[experimental] Ni (273 K): heat capacity = 25.34 J/(mol K)